Measurements on Cu (enthalpy of atomisation) yield a cohesive energy of 341 kJ/mol.
By experiment, one obtains for Sn (atomisation enthalpy at 298 K, 298 K) a cohesive energy of 302.1 kJ/mol.
By experiment, one obtains for Os (heat of sublimation) a cohesive energy of 783.3 kJ/mol.
Measurements on Ho (enthalpy of atomization at room temperature, 298 K) yield a cohesive energy of 301 kJ/mol.